As measured, LiNbO3 (at 633 nm, trigonal, r51, unclamped) is found to have a Pockels coefficient of 32.6 pm/V.